Values from experiment

Researchers measured LiNbO3 (R3c, at 1060 nm, d31) and found that its second-harmonic coefficient is -5 pm/V. Researchers measured BaTiO3 (d33) and found that its second-harmonic coefficient is -5.4 pm/V. When LiTaO3 (at 1313 nm, d33) is measured, the second-harmonic coefficient is 10.7 pm/V. When RbH2PO4 (at 1060 nm, d36) is measured, the second-harmonic coefficient is 0.41 pm/V. When HgS (α, d11) is measured, the second-harmonic coefficient is 57 pm/V. Researchers measured NH4H2PO4 (at 1060 nm, d36) and found that its second-harmonic coefficient is 0.57 pm/V. Researchers measured ZnGeP2 (d14) and found that its second-harmonic coefficient is 69 pm/V. When HgGa2S4 (at 1064 nm, d31, absolute value, relative to d36 of HgGa2S4) is measured, the second-harmonic coefficient is 10.4 pm/V. Researchers measured PbTiO3 (at 1064.2 nm, tetragonal, d31) and found that its second-harmonic coefficient is 42.8 pm/V. Researchers measured SiO2 (at 1064 nm, α, d11) and found that its second-harmonic coefficient is 0.32 pm/V. Researchers measured BaB2O4 (β, d22) and found that its second-harmonic coefficient is 2.2 pm/V. Researchers measured KH2PO4 (d36) and found that its second-harmonic coefficient is 0.38 pm/V. When NH4H2PO4 (at 694.3 nm, d14) is measured, the second-harmonic coefficient is 0.48 pm/V. When ZnSe (F-43m, at 4700 nm, zincblende, d14, relative to GaAs d14 = 94 pm/V) is measured, the second-harmonic coefficient is 20 pm/V. When Ag3AsS3 (d22) is measured, the second-harmonic coefficient is 13.4 pm/V. When LiNbO3 (at 1064 nm, d22) is measured, the second-harmonic coefficient is 2.3 pm/V. When LiNbO3 (at 1313 nm, d31, absolute value, congruent (Li/Nb = 0.946)) is measured, the second-harmonic coefficient is 3.2 pm/V. When Ca4GdO(BO3)3 (at 1064.2 nm, d32) is measured, the second-harmonic coefficient is 2.39 pm/V. When ZnTe (F-43m, at 10600 nm, zincblende, d14, absolute measurement) is measured, the second-harmonic coefficient is 92.2 pm/V. Researchers measured KNbO3 (at 1064 nm, d33, sign uncertain) and found that its second-harmonic coefficient is -19.6 pm/V. When GdCa4O(BO3)3 (at 1064.2 nm, d12) is measured, the second-harmonic coefficient is 0.27 pm/V. When Zn3AgInS5 (at 1064 nm, hexagonal, d33, magnitude, sign undetermined) is measured, the second-harmonic coefficient is 15.9 pm/V. When KTiOAsO4 (at 1064.2 nm, d32) is measured, the second-harmonic coefficient is 4.5 pm/V. When KNbO3 (at 1064 nm, d31) is measured, the second-harmonic coefficient is -12.88 pm/V.